| composition | optical gap [eV], experimental |
|---|---|
| TiO2 (P42/mnm, film, rutile, indirect, HVOF sprayed coating, oxygen-deficient, 4.4% porosity, optical absorption edge) | 2.82 |
| Cu2Se (cubic, indirect) | 1.4 |
| ZnO (film, direct, pulsed laser deposited, as prepared at RT, Tauc plot) | 3.0 |
| CdGeAs2 (amorphous, approximate value, optical absorption) | 1.2 |
| Cu2ZnSiS4 (powder, α, approximate, absorption edge of α/β mixture, diffuse reflectance) | 3.0 |
| Sn1.32S (Pnma, film, herzenbergite, direct Tauc plot, made at 200 C, optical absorption) | 1.88 |
| SnTe | 0.26 |
| As21(Se2Te)13 (amorphous, photon energy where absorption coefficient is about 8 cm-1, optical transmission, 298 K) | 0.98 |
| Bi2GeO5 (powder, orthorhombic, from absorption edge near 370 nm, nanosheet microflowers, UV-vis diffuse reflectance) | 3.35 |
| CuGaO2 (film, direct-allowed plot, sol-gel film with some CuGa2O4 phase, Tauc plot) | 3.6 |
| Cu3BiS3 (film, orthorhombic, direct, p-type, transmittance) | 1.41 |
| Na0.76K0.04Ba0.2Nb0.72Sb0.08Ti0.2O3 (ceramic, direct-gap Tauc plot, UV-visible Tauc plot) | 3.24 |
| C60 (film, fullerene C60, as-deposited, largely amorphous film, photothermal deflection spectroscopy) | 1.66 |
| SnS (film, approximate value) | 1.3 |
| SnO2 (film, direct transition, CVD-grown at 500 C, optical absorption) | 3.99 |
| Bi4Ti2.85V0.15O12 (Aea2, powder, Aurivillius, VO2 impurity present, nominal composition, diffuse reflectance, 298 K) | 2.75 |